Experimental results

According to lab measurements, K42Al42Si76O236(H2O)107 (zeolite W) has a unit cell of a = 20.1 Å.
In the laboratory, Co4Al1.7Si4.3 (P-3m1, Ni2Al3 type) shows a unit cell of a = 3.87 Å, c = 4.758 Å.